Q: What second-harmonic coefficient has been measured for CdS (at 1313 nm, d15)?
A: 8.8 pm/V.

Q: What second-harmonic coefficient has been measured for SiO2 (at 632.8 nm, alpha-quartz, d111)?
A: 0.31 pm/V.